When Au (solid at melting point, 1336 K) is measured, the resistivity is 14 μΩ cm. Researchers measured Nb (residual resistivity subtracted, 295 K) and found that its resistivity is 14 μΩ cm. When Ir (residual resistivity subtracted, 273 K) is measured, the resistivity is 4.7 μΩ cm. When Co (100 K) is measured, the resistivity is 0.93 μΩ cm. Researchers measured Ru (298 K) and found that its resistivity is 7.8 μΩ cm. When RuO2 (P42/mnm, rutile, 300 K) is measured, the resistivity is 35 μΩ cm. Researchers measured VAl11 and found that its resistivity is 45 μΩ cm. Researchers measured Tm (at normal temperature, along a) and found that its resistivity is 87 μΩ cm.